Experimental results

Experiment gives NdInAg2 (Fm-3m, L21 Heusler) a unit cell of a = 7.044 Å. Experiments find that Tm5Rh4Ge10 (P4/mbm, Sc5Co4Si10 type) has a unit cell of a = 12.868 Å, c = 4.23 Å. Experiments find that Lu5Si3 (P63/mcm, Mn5Si3 type) has a unit cell of a = 8.241 Å. Experiment gives AgZn (β, bcc) a unit cell of a = 3.16 Å.